Values from experiment

AgGaS2 (I-42d, chalcopyrite, 298 K) by measurement -> density 4.7 g/cm³
Na2CaMg(PO4)2 (P21/c, brianite, calculated from X-ray cell) by measurement -> density 3.127 g/cm³